Task: give the experimental result for HfN (Fm-3m, B1 (NaCl type), about 0% nonmetal vacancies).
Answer: superconducting temperature 8.8 K

Q: What superconducting temperature has been measured for AlNb3 (Pm-3n, A15)?
A: 17.5 K.

Task: give the experimental result for Tl2Ba2CuO6 (Tl2201, onset).
Answer: superconducting temperature 90 K

Task: give the experimental result for CHf0.2Nb0.8 (Fm-3m, B1).
Answer: superconducting temperature 7.8 K

Task: give the experimental result for Tl2Ba2CaCu2O8 (polycrystal).
Answer: superconducting temperature 105 K

Q: What superconducting temperature has been measured for YNi1.94Co0.06B2C?
A: 12.32 K.

Task: give the experimental result for Tl2Ba2Ca2Cu3O10 (onset).
Answer: superconducting temperature 125 K

Task: give the experimental result for Nb3Rh2 (P42/mnm, CrFe type (tP30)).
Answer: superconducting temperature 4.04 K

Q: What superconducting temperature has been measured for Nb0.1V0.9?
A: 4.25 K.

Task: give the experimental result for CuS (P63/mmc, B18).
Answer: superconducting temperature 1.62 K

Q: What superconducting temperature has been measured for LaGe2?
A: 1.49 K.

Q: What superconducting temperature has been measured for Pd1.1Te (P63/mmc, B8_1, NiAs type)?
A: 4.1 K.

Task: give the experimental result for YBa2Cu3O7 (film, in situ film on SrTiO3, sintered at 600 C).
Answer: superconducting temperature 92 K

Task: give the experimental result for Mo6Se8 (polycrystal).
Answer: superconducting temperature 6.25 K

Task: give the experimental result for YBa2Cu3O6.8 (ceramic, approximate value).
Answer: superconducting temperature 74 K

Task: give the experimental result for Ba0.5K0.5Fe2As2.
Answer: superconducting temperature 37 K

Q: What superconducting temperature has been measured for InLa3 (Pm-3m, L1_2)?
A: 10.4 K.

Task: give the experimental result for YBa2Cu3O7 (transition midpoint).
Answer: superconducting temperature 94 K

Q: What superconducting temperature has been measured for HgBa2Ca2Cu3O8 (Hg-1223, optimally doped)?
A: 134 K.

Q: What superconducting temperature has been measured for Nb3Rh0.7Os0.3 (Pm-3n, Cr3Si type)?
A: 1.7 K.

Q: What superconducting temperature has been measured for Li0.06ZrNCl?
A: 15.2 K.

Q: What superconducting temperature has been measured for Tl (P63/mmc, hcp)?
A: 2.33 K.

Q: What superconducting temperature has been measured for Mg0.70Zn0.24Ga0.06 (amorphous)?
A: 0.11 K.

Task: give the experimental result for La1.85Sr0.15CuO4 (approximate).
Answer: superconducting temperature 35 K

Q: What superconducting temperature has been measured for LaFe0.95Zn0.05AsO0.9F0.1 (resistive midpoint, nominal composition)?
A: 25.4 K.

Task: give the experimental result for YRh4B4 (approximate).
Answer: superconducting temperature 12 K

Q: What superconducting temperature has been measured for LaO0.5F0.5BiSe2 (nominal F content)?
A: 3.8 K.

Task: give the experimental result for FeTe0.5Se0.5 (composition near x = 0.5, small unspecified Fe excess).
Answer: superconducting temperature 14 K

Task: give the experimental result for Ti0.3Nb0.7 (Im-3m, bcc).
Answer: superconducting temperature 9.7 K

Task: give the experimental result for Sr2CuO3 (I4/mmm, maximum Tc, oxygen content 3+δ).
Answer: superconducting temperature 70 K

Q: What superconducting temperature has been measured for Zr0.92Rh0.08 (β-Zr)?
A: 6.5 K.

Task: give the experimental result for YBa2Cu3O7 (ceramic, sintered, about 90% dense; oxygen content 7-x).
Answer: superconducting temperature 92 K